{"formula": "AgCl (corrected for defect association, for Ag)", "source": "experimental", "interstitial migration energy [eV]": 0.14}
{"formula": "Mo (for Mo)", "source": "experimental", "interstitial migration energy [eV]": 0.083}
{"formula": "AgBr (noncollinear interstitialcy, for Ag, 473 to 603 K)", "source": "experimental", "interstitial migration energy [eV]": 0.27}
{"formula": "Si (for Au)", "source": "experimental", "interstitial migration energy [eV]": 0.4}